Values from experiment

In the laboratory, Co(IO3)2 (292 K) shows a density of 5 g/cm³.
According to lab measurements, Ba8Ga16Si30 (Pm-3n, type-I clathrate) has a density of 4.34 g/cm³.
In the laboratory, CaCO3 (Pnma, aragonite) shows a density of 2.94 g/cm³.
According to lab measurements, PuO2 (Fm-3m, fluorite, X-ray density) has a density of 11.46 g/cm³.
According to lab measurements, Cs0.7Na0.3AlSi2O6(H2O)0.3 (pollucite, approximate composition) has a density of 2.94 g/cm³.
In the laboratory, WCl6 (hexagonal) shows a density of 3.52 g/cm³.
According to lab measurements, CaO2(H2O2)2 (α, monoclinic) has a density of 2.553 g/cm³.
In the laboratory, Mn2GeS4 (Pnma, olivine) shows a density of 3.59 g/cm³.
In the laboratory, In (fct) shows a density of 7.31 g/cm³.
According to lab measurements, Pb3U8O24(OH)6(H2O)3 (Pnma, curite) has a density of 7.37 g/cm³.
According to lab measurements, As2S2 (α realgar, listed as specific gravity) has a density of 3.506 g/cm³.
According to lab measurements, MgCO3(H2O)3 (nesquehonite) has a density of 1.85 g/cm³.
In the laboratory, NaCa2Si3O8(OH) (pectolite, natural, Myrtle Creek, Oregon) shows a density of 2.86 g/cm³.
In the laboratory, Mn0.05Ti0.95O (Fm-3m, NaCl type, pycnometric, includes lattice vacancies) shows a density of 4.74 g/cm³.
According to lab measurements, NH4Cl (solid, 298 K) has a density of 1.53 g/cm³.
According to lab measurements, Fe2O3 (R-3c, hematite, from X-ray cell) has a density of 5.255 g/cm³.
According to lab measurements, Nb (298 K) has a density of 8.67 g/cm³.
In the laboratory, TlSe (I4/mcm, tetragonal) shows a density of 8.15 g/cm³.
According to lab measurements, Cu3(CO3)2(OH)2 (P21/c, azurite) has a density of 3.78 g/cm³.
According to lab measurements, WB (tetragonal) has a density of 16 g/cm³.
According to lab measurements, KAlSi2O6 (leucite, listed as specific gravity) has a density of 2.45 g/cm³.
According to lab measurements, Be3N2 (Ia-3, cubic D5_3) has a density of 2.73 g/cm³.
In the laboratory, MoP shows a density of 7.271 g/cm³.
In the laboratory, (NH4)2SbBr6 (I41/amd) shows a density of 3.461 g/cm³.
According to lab measurements, In2S3 (β, 300 K) has a density of 4.63 g/cm³.
According to lab measurements, Sr (fcc) has a density of 2.578 g/cm³.
According to lab measurements, Ag (approximate value) has a density of 10.5 g/cm³.
In the laboratory, Fe3(PO4)2(OH)2 (P43212, lipscombite, synthetic) shows a density of 3.68 g/cm³.
In the laboratory, CsI (Tl-activated, 298 K) shows a density of 4.51 g/cm³.
According to lab measurements, CrBr3 has a density of 4.68 g/cm³.
According to lab measurements, Na2HPO4(H2O)7 (P21/c) has a density of 1.6789 g/cm³.
In the laboratory, TiSi shows a density of 4.24 g/cm³.